Measured properties

formula & method & electronic permittivity \\
\hline
KBr (square of refractive index) & experiment & 2.36 \\
HgS (α (cinnabar), in the basal plane) & experiment & 6.25 \\